Experimental results

[measured] Ni (film, at 650 nm, electrolytically deposited, normal incidence): reflectance = 66.6 %
[measured] CuTe (Pmmn, at 400 nm, vulcanite, R2, higher-reflectance polarisation): reflectance = 30.7 %
[measured] KI (at 108000 nm): reflectance = 35.5 %
[measured] Al (at 1500 nm, 25 deg incidence, bright metal surface, 298 K): reflectance = 96 %